Researchers measured Sm (heat of atomisation) and found that its cohesive energy is 207 kJ/mol.

When Pb (atomisation enthalpy at 298.15 K, 298 K) is measured, the cohesive energy is 195 kJ/mol.